Experimental results

[measured] Be (polycrystal, for P, 1223 to 1513 K): activation energy of diffusion = 91.2 kcal/mol